Values from experiment

Experiment gives Na2GeS3 (monoclinic) a unit cell of b = 15.23 Å.